Experimental results

Ag (film, at 650 nm, evaporated mirror coating) by measurement -> extinction coefficient 4.257